Experimental results

[experimental] AgCl (for Ag): interstitial migration energy = 3.2 kcal/mol